{"formula": "NiBr2 (298.15 K)", "source": "lab-measured", "heat capacity [J/(mol K)]": 75.4}